Laboratory data

Task: give the experimental result for GaSb (film, 1.2e+16 carriers per cm³, n-type, Te-doped, Hall, 298 K).
Answer: electron mobility 7600 cm²/(V s)

Task: give the experimental result for In2Se3 (α, n-type, 300 K).
Answer: electron mobility 125 cm²/(V s)

Task: give the experimental result for InP (film, 3e+13 carriers per cm³, undoped MOVPE epilayer, 298 K).
Answer: electron mobility 6000 cm²/(V s)

Q: What electron mobility has been measured for SnO2 (film, 1.2e+20 carriers per cm³, Sb-doped, CVD)?
A: 23 cm²/(V s).

Q: What electron mobility has been measured for SiC (lightly doped, 300 K)?
A: 400 cm²/(V s).

Q: What electron mobility has been measured for ZnO (film, 3.2e+20 carriers per cm³, Al-doped, sputtered at 100 C, annealed 400 C, Hall)?
A: 1.7 cm²/(V s).

Task: give the experimental result for Zn0.5Mg0.5Ga2O4 (1.5e+19 carriers per cm³, spinel, highest measured value, n-type, 298 K).
Answer: electron mobility 10 cm²/(V s)

Q: What electron mobility has been measured for SnO2?
A: 250 cm²/(V s).

Task: give the experimental result for ZnO (film, 2.4e+17 carriers per cm³, n-type, c-axis-oriented epitaxial film on sapphire, in the basal plane, Hall, 80 K).
Answer: electron mobility 7.8 cm²/(V s)

Q: What electron mobility has been measured for C36K (average carrier mobility, donor graphite intercalation compound, in the basal plane, 300 K)?
A: 466 cm²/(V s).

Task: give the experimental result for InP (cubic, 300 K).
Answer: electron mobility 5400 cm²/(V s)

Task: give the experimental result for HgTe (approximate, best bulk samples, Hall, 77 K).
Answer: electron mobility 100000 cm²/(V s)